formula, source, activation energy of diffusion [kJ/mol]
"Ni (self-diffusion via vacancies, approximate value, for Ni)", experimental, 284
"Pb (2.0 at.% Sn, for Sn, 510 to 560 K)", experimental, 110
"CaMgSi2O6 (C2/c, diopside, wet conditions, oxygen transported as water, for O)", experimental, 226
"Pu (δ, chemical diffusion, 3.74-7.17 at% Ce, for Ce, 676 to 801 K)", experimental, 124
"Ni75.9Al24.1 (Pm-3m, L1_2, for Ge)", experimental, 369
"Zr (polycrystal, chemical diffusion, 0-4 at.% Ti, for Ti, 1700 to 1953 K)", experimental, 261
"Ni0.983W0.017 (polycrystal, for Ni, 1369 to 1668 K)", experimental, 320.3
"Y2O3 (undoped, constant oxygen pressure, for O)", experimental, 191
"U0.902Zr0.098 (for U, 1073 to 1313 K)", experimental, 92.1
"Zr0.9897Nb0.0103 (for Zr, 1173 to 1473 K)", experimental, 110.5
"Ag (low-temperature term of two-exponential fit, for Ag, 594 to 1228 K)", experimental, 170
"LiNbO3 (into Z-cut crystal, for Tm, along c, 1273 to 1373 K)", experimental, 231